Values from experiment

compound	formation enthalpy (measured) [kJ/mol]
Ca2Fe2O5 (298 K)	-2130
Na3AlF6 (cryolite, 298 K)	-3310
CdFe2O4 (298 K)	-1060
FeTiO3 (298 K)	-1230
WC (298 K)	-41
CsF (298 K)	-554
MgCO3 (magnesite, 298 K)	-1110
HgCl (calomel, 298.15 K)	-132
UO3(H2O)0.9 (α, 298.15 K)	-1510
RbCl (Fm-3m, NaCl type, 298 K)	-430
LuCl3(H2O)6 (298 K)	-2870
NH4Cl (solid)	-315